Laboratory data

Pr (standard enthalpy of atomization) was studied experimentally, and its cohesive energy equals 357 kJ/mol.